Experimental results

Cu (drawn) by measurement -> resistivity 1.77 μΩ cm
Sc by measurement -> resistivity 61.01 μΩ cm
Cu (90 K) by measurement -> resistivity 0.3 μΩ cm
Fe (nominal value, reference material for 6-1000 K) by measurement -> resistivity 10 μΩ cm
Sn by measurement -> resistivity 11.55 μΩ cm
Zn (293 K) by measurement -> resistivity 6.02 μΩ cm
Cu (oxygen-free copper, 99.9%) by measurement -> resistivity 1.71 μΩ cm
Pu (δ, 698 K) by measurement -> resistivity 100 μΩ cm